SiC (VLS-grown whisker, along whisker axis) was studied experimentally, and its Young's modulus equals 581 GPa. As measured, C (amorphous, film, a-C, sputtered, 2-5% sp3) is found to have a Young's modulus of 140 GPa. Al2O3 (ceramic, textured polycrystal, stress parallel to extrusion axis, some porosity, along c, 295 K) was studied experimentally, and its Young's modulus equals 392 GPa. As measured, SiC is found to have a Young's modulus of 465 GPa. As measured, Al2O3 (ceramic, unreinforced matrix) is found to have a Young's modulus of 355 GPa. Si (in (100) plane, along [011]) was studied experimentally, and its Young's modulus equals 169 GPa. Al (polycrystal) was studied experimentally, and its Young's modulus equals 71.5 GPa. Si3N4 (ceramic, hot pressed, about 1% Mg and Fe impurities, stress parallel to pressing direction, 1073 K) was studied experimentally, and its Young's modulus equals 275 GPa. AlN (ceramic) was studied experimentally, and its Young's modulus equals 321 GPa. Rh (1173 K) was studied experimentally, and its Young's modulus equals 282 GPa. As measured, Ni (polycrystal, magnetically biased, constant field H) is found to have a Young's modulus of 200 GPa. KAl3Si3O10(OH)2 (muscovite, atomically thin 2D sheets, in the basal plane) was studied experimentally, and its Young's modulus equals 200 GPa. MgO was studied experimentally, and its Young's modulus equals 275 GPa. As measured, (PbMg0.3333Nb0.6667O3)0.655(PbTiO3)0.345 (ceramic, 1/s11E, constant field, perpendicular to poling axis) is found to have a Young's modulus of 75.4 GPa. Mg2Al4Si5O18 (ceramic, cordierite) was studied experimentally, and its Young's modulus equals 120 GPa. As measured, CaF2 (polycrystal, cubic, polycrystal average from single-crystal data, 293 K) is found to have a Young's modulus of 108 GPa.